{"formula": "Cu2Se (β, 298 K)", "source": "lab-measured", "heat capacity [cal/(mol K)]": 19.516}
{"formula": "FeSi (ε, 293 K)", "source": "lab-measured", "heat capacity [cal/(mol K)]": 11.6}
{"formula": "NiSO4(H2O)6 (blue, 298 K)", "source": "lab-measured", "heat capacity [cal/(mol K)]": 82}
{"formula": "SiO2 (quartz, mean over 0-100 C, 273 to 373 K)", "source": "lab-measured", "heat capacity [cal/(mol K)]": 11.3}
{"formula": "ZrF4 (β, monoclinic, 298.15 K)", "source": "lab-measured", "heat capacity [cal/(mol K)]": 24.79}
{"formula": "CaSO4(H2O)2 (gypsum)", "source": "lab-measured", "heat capacity [cal/(mol K)]": 45.8}
{"formula": "Ca2Si3O8(H2O)2.5 (298 K)", "source": "lab-measured", "heat capacity [cal/(mol K)]": 70.55}
{"formula": "Pb (average over range, 273 to 303 K)", "source": "lab-measured", "heat capacity [cal/(mol K)]": 6.3}
{"formula": "NaAlO2 (298 K)", "source": "lab-measured", "heat capacity [cal/(mol K)]": 17.52}
{"formula": "CrCl3 (constant value given for the temperature range, 286 to 319 K)", "source": "lab-measured", "heat capacity [cal/(mol K)]": 23}
{"formula": "Ag2SO4 (298 K)", "source": "lab-measured", "heat capacity [cal/(mol K)]": 31.4}
{"formula": "NbC0.500 (P63/mmc, β-Nb2C, 298.15 K)", "source": "lab-measured", "heat capacity [cal/(mol K)]": 7.59}
{"formula": "SrI2(H2O)1 (mean over temperature range, 276 to 363 K)", "source": "lab-measured", "heat capacity [cal/(mol K)]": 28.5}
{"formula": "Fe2O3(H2O)3 (constant value given for the temperature range, 286 to 373 K)", "source": "lab-measured", "heat capacity [cal/(mol K)]": 47.8}
{"formula": "Sc2(SO4)3 (mean over the temperature range, 273 to 373 K)", "source": "lab-measured", "heat capacity [cal/(mol K)]": 62}
{"formula": "KF", "source": "lab-measured", "heat capacity [cal/(mol K)]": 11.79}